composition & method & magnetic order \\
\hline
Fe2VSi (tetragonal) & experiment & antiferromagnetic \\
Cr (slightly incommensurate) & experiment & antiferromagnetic \\